Another example is ZnCr2Se4, with a forbidden gap of approximately 1.28 eV.

Li2BaSnSe4 is a semiconductor. Its forbidden gap is around 2.18 eV.

Rhodium diselenide (RhSe2)'s forbidden gap is 0.6 eV.

For TlGaSn2Se6, Eg = 1.86 eV.